Reported measurements

compound & method & transition pressure [kbar] \\
\hline
Ce (Fm-3m, α-fcc, to low-symmetry orthorhombic or monoclinic structure, approximate, 298 K) & experiment & 50 \\
SiO2 (Cc, tridymite, monoclinic MC, to orthorhombic phase, approximate) & experiment & 5 \\
Ce (α', to body-centred tetragonal, onset on increasing pressure, 298 K) & experiment & 122 \\
MnSe (Fm-3m, α, B1, to B8) & experiment & 90 \\
KC48 (stage 4, to stage 6 with denser C8K in-plane packing, 298 K) & experiment & 7.9 \\
Bi (I, to Bi II, on up-stroke) & experiment & 25 \\
PbF2 (Fm-3m, fluorite, to orthorhombic alpha-PbCl2 structure, approximate, 298 K) & experiment & 4 \\
PbS (Pnma, orthorhombic, to CsCl type) & experiment & 215 \\
Cs (isostructural transition) & experiment & 42 \\
BaF2 (Fm-3m, fluorite, to orthorhombic high-pressure phase (V_h^16); approximate) & experiment & 23 \\
PbTe (second transition, from intermediate high-pressure phase) & experiment & 130 \\
NaCl (Fm-3m, NaCl structure, to CsCl structure (Pm3m)) & experiment & 300 \\